Measured properties

Q: What superconducting temperature has been measured for Tl2Ba2CuO6 (Cmce, polycrystal, 2201, onset, oxygen-variable, quenched in air from 860 C)?
A: 84 K.

Task: give the experimental result for UBe13.
Answer: superconducting temperature 0.97 K